Reported measurements

formula, source, saturation magnetostriction [10⁻⁶]
"Fe3O4 (spinel, along [111])", measured, 77.6